Reported measurements

As measured, Ca4(OH)2Si6O15(H2O)3 (at 589 nm, gyrolite, in the basal plane) is found to have a refractive index of 1.545.
As measured, Na0.25Ca0.75Al1.75Si2.25O8 (at 589 nm, bytownite, least principal value) is found to have a refractive index of 1.564.
As measured, CaMn(CO3)2 (at 589 nm, kutnohorite, along c) is found to have a refractive index of 1.535.
As measured, ZnSe (at 10600 nm) is found to have a refractive index of 2.403.
As measured, Al2SiO5 (at 589 nm, kyanite, single value) is found to have a refractive index of 1.72.
CoS2 (Pa-3, at 496 nm, pyrite type) was studied experimentally, and its refractive index equals 2.5.
Ca6Al2(SO4)3(OH)12(H2O)24 (P63/mmc, at 589 nm, ettringite, in the basal plane) was studied experimentally, and its refractive index equals 1.491.
As measured, ZnS (extrapolated to infinite wavelength) is found to have a refractive index of 2.267.